Reported measurements

By experiment, one obtains for Na2.72K0.28LaSi6O15(H2O)2.25 a unit cell of a = 7.422 Å, b = 31.039 Å, c = 7.196 Å. Measurements on Pt3Yb (Pm-3m, ordered Cu3Au type) yield a unit cell of a = 4.045 Å. Measurements on InCl3 (monoclinic) yield a unit cell of a = 6.41 Å, b = 11.1 Å, c = 6.31 Å. By experiment, one obtains for La6WO12 (cubic) a unit cell of a = 11.18 Å. By experiment, one obtains for Cs2PdCl4 (P4/mmm, tetragonal) a unit cell of a = 7.53 Å, c = 4.65 Å. By experiment, one obtains for K0.37Rb0.63Cl (powder) a unit cell of a = 6.48 Å. By experiment, one obtains for MgAgAs (F-43m, MgAgAs type (half-Heusler)) a unit cell of a = 6.2 Å. Measurements on Pd2Si (C22 type) yield a unit cell of a = 6.49 Å, c = 3.45 Å. Measurements on Bi2Ca4Sr4(PO4)6O2 (P63/m, apatite) yield a unit cell of a = 9.605 Å, c = 7.121 Å. By experiment, one obtains for La6Ge3S14 (Dy6Ge2.5S14 type) a unit cell of a = 10.38 Å, c = 5.81 Å. By experiment, one obtains for GaN a unit cell of a = 3.19 Å, c = 5.18 Å. Measurements on K2.33Sr0.67Nb5O14.34 (P4/mbm) yield a unit cell of a = 12.449 Å, c = 3.896 Å. By experiment, one obtains for Cs3V2Cl9 (powder, hexagonal, Cs3Cr2Cl9 type) a unit cell of a = 7.24 Å, c = 17.94 Å. Measurements on UO3(H2O)2 (schoepite) yield a unit cell of a = 14.23 Å, b = 16.72 Å, c = 14.62 Å. By experiment, one obtains for TiCr2 (P63/mmc, C14) a unit cell of c = 7.927 Å. By experiment, one obtains for PrCaAl3O7 (P-421m, powder, gehlenite type) a unit cell of a = 7.77 Å, c = 5.13 Å.